{"formula": "AlO(OH) (diaspore, for Al-O)", "source": "measured", "bond length [Å]": 1.9}
{"formula": "FeGe (low-temperature polymorph, closest neighbour distance, for Fe-Ge)", "source": "measured", "bond length [Å]": 2.4}
{"formula": "Pd (Fm-3m, fcc, for Pd-Pd)", "source": "measured", "bond length [Å]": 2.7}
{"formula": "K4Nb6Cl18 (C2/m, metal-metal distance within M6 octahedron, for Nb-Nb)", "source": "measured", "bond length [Å]": 2.9}
{"formula": "NaMnF4 (medium equatorial bond, for Mn-F, 70 K)", "source": "measured", "bond length [Å]": 1.9}
{"formula": "MnSeO4 (Cmcm, α, NiSO4 type, for Mn-O)", "source": "measured", "bond length [Å]": 2.2}
{"formula": "LaN (six-coordinate structure, for La-N)", "source": "measured", "bond length [Å]": 2.6}
{"formula": "Mg(PO2Cl2)2(POCl3)2 (in PO2Cl2 group, one of two inequivalent bonds, for P-Cl)", "source": "measured", "bond length [Å]": 2}
{"formula": "Fe2TiO5 (pseudobrookite, shortest of several Ti-O distances, for Ti-O)", "source": "measured", "bond length [Å]": 1.9}
{"formula": "KSnOPO4 (mean of six bonds, Sn2 octahedron, for Sn-O)", "source": "measured", "bond length [Å]": 2}
{"formula": "Gd (Im-3m, β (bcc, A2), high-temperature phase, above 1533 K, for Gd-Gd)", "source": "measured", "bond length [Å]": 3.5}
{"formula": "Rb (for Rb-Rb)", "source": "measured", "bond length [Å]": 5}
{"formula": "Re (close-packed hexagonal, for Re-Re)", "source": "measured", "bond length [Å]": 2.7}
{"formula": "CoF2 (P42/mnm, rutile, two equal bonds of MX6 octahedron, for Co-F)", "source": "measured", "bond length [Å]": 2}
{"formula": "Fe2Si2O6 (Pbca, orthopyroxene, shortest M1-O bond (O1A), for Fe-O)", "source": "measured", "bond length [Å]": 2.1}
{"formula": "TiB2 (AlB2 type, for Ti-B)", "source": "measured", "bond length [Å]": 2.4}
{"formula": "MgB4O5(OH)4(H2O)7 (P-1, hungchaoite, mean, for Mg-O)", "source": "measured", "bond length [Å]": 2.1}
{"formula": "Na2Pd(CN)4(H2O)3 (second of two Pd environments, for Pd-C)", "source": "measured", "bond length [Å]": 2}
{"formula": "Pr2Zr3(MoO4)9 (R-3c, average, first Mo-O polyhedron, for Mo-O)", "source": "measured", "bond length [Å]": 1.8}
{"formula": "In (tetragonal, 4 nearest neighbours; 8 more at 3.37, for In-In)", "source": "measured", "bond length [Å]": 3.2}
{"formula": "ZnF2 (P42/mnm, rutile, for Zn-F)", "source": "measured", "bond length [Å]": 2}
{"formula": "Ba2BiInSe5 (Cmc21, for Ba-Se, 293 K)", "source": "measured", "bond length [Å]": 3.3}
{"formula": "VO2 (M2, metal-metal distance in unpaired canted chains, under slight uniaxial pressure, for V-V)", "source": "measured", "bond length [Å]": 2.9}
{"formula": "CoSb (NiAs type, for Co-Sb)", "source": "measured", "bond length [Å]": 2.6}